Measurements on Ge0.50Te0.50 (amorphous, film, relative to 125Sb in Cu source, as-sputtered, for Te) yield an isomer shift of 0.22 mm/s.
Measurements on Na2TeO3 (against 125I/Cu, for Te, 80 K) yield an isomer shift of 0.42 mm/s.
Measurements on Fe3(P2O7)2 (powder, Fe3+ site, against alpha-Fe, for Fe, 295 K) yield an isomer shift of 0.44 mm/s.
Measurements on CaFeTi2O6 (polycrystal, perovskite, relative to iron metal; tetrahedral Fe2+ site, for Fe) yield an isomer shift of 1.02 mm/s.
Measurements on NpFe2 (relative to NpAl2, for Np, 4.2 K) yield an isomer shift of -23 mm/s.
By experiment, one obtains for BaFe11MnO19 (hexaferrite, 2a site, relative to alpha-Fe, for Fe, 80 K) an isomer shift of 0.22 mm/s.
By experiment, one obtains for Th (relative to NpAl2; 237Np from Am in Th host, for Np) an isomer shift of -8.9 mm/s.
By experiment, one obtains for Fe3(P2O7)2 (powder, Fe2+ site, against alpha-Fe, for Fe, 295 K) an isomer shift of 1.21 mm/s.
Measurements on FeCl3 (relative to iron metal at 290 K, for Fe, 77 K) yield an isomer shift of 0.53 mm/s.
Measurements on Fe2.83O4 (against metallic Fe; Fe3+ A site, for Fe, 298 K) yield an isomer shift of 0.23 mm/s.
By experiment, one obtains for Fe2O3 (R-3c, hematite, vs α-Fe, for Fe, 298 K) an isomer shift of 0.38 mm/s.
By experiment, one obtains for Sm2Fe17N2.6 (18f site, relative to room-temperature alpha-iron, for Fe, 85 K) an isomer shift of 0.144 mm/s.
Measurements on Y2Fe14B (16k1 site, vs alpha-Fe, for Fe, 298 K) yield an isomer shift of -0.03 mm/s.
By experiment, one obtains for Lu2Fe14B (4c site, vs 57Co in Pd source, for Fe, 298 K) an isomer shift of -0.26 mm/s.
By experiment, one obtains for Dy2Fe23B3 (relative to alpha-Fe, 48e3 site, sample listed as amorphous, for Fe, 298 K) an isomer shift of 0.019 mm/s.
By experiment, one obtains for Fe2O3 (powder, maghemite, relative to alpha-Fe; octahedral B site Fe3+; natural sample, for Fe, 80 K) an isomer shift of 0.45 mm/s.
Measurements on Fe2TiO5 (relative to alpha-Fe, for Fe) yield an isomer shift of 0.39 mm/s.
Measurements on Fe2(SO4)3 (monoclinic, relative to α-iron foil, Fe(1) site, for Fe, 27.9 K) yield an isomer shift of 0.59 mm/s.
Measurements on Eu0.01WO3 (relative to EuF3, for Eu, 80 K) yield an isomer shift of 0.24 mm/s.
By experiment, one obtains for KFeF3 (relative to alpha-Fe, for Fe, 298 K) an isomer shift of 1.33 mm/s.
By experiment, one obtains for Fe0.34Co0.52V0.14 (fcc (γ), relative to Co57 in Pd source; splat-cooled; single Lorentzian fit, for Fe, 300 K) an isomer shift of -0.273 mm/s.
Measurements on FeOOH (lepidocrocite, relative to Fe metal, for Fe, 77 K) yield an isomer shift of 0.48 mm/s.
By experiment, one obtains for Mn (dilute 197Au impurity in the host lattice, against metallic gold, for Au) an isomer shift of 5.08 mm/s.
Measurements on Fe2O3 (maghemite (γ), relative to alpha-Fe; site with 499 kG field, for Fe, 298 K) yield an isomer shift of 0.41 mm/s.